Reported measurements

composition & method & density [g/cm³] \\
\hline
CaH2 (298 K) & experiment & 1.9 \\
Rb0.69Pb3.68Bi11.31Se21 (monoclinic, calculated from X-ray cell) & experiment & 7.4 \\
Mo2C (β, theoretical (fully dense)) & experiment & 9.2 \\
ZnWO4 (P2/c, wolframite, 298 K) & experiment & 7.9 \\
BaZnSb2 (I4/mmm, SrZnBi2 type, X-ray density) & experiment & 6.1 \\
Ag2S (argentite, given as specific gravity, natural mineral) & experiment & 7 \\
PuO2 (Fm-3m, fluorite, theoretical (X-ray) density, 298 K) & experiment & 11 \\
MgO (given as relative density, 298 K) & experiment & 3.6 \\
InTe (I4/mcm, tetragonal) & experiment & 6.3 \\
TaN (ε, hexagonal B35) & experiment & 14 \\
NaAl(SO4)2(H2O)12 & experiment & 1.7 \\
Zn3N2 (cubic) & experiment & 6.4 \\
V2O5 (orthorhombic) & experiment & 3.4 \\
Cu (initial density of shock-wave sample) & experiment & 8.9 \\
Na2Ca(SO4)2 (glauberite, specific gravity) & experiment & 2.8 \\
Sb (printed as specific gravity) & experiment & 6.7 \\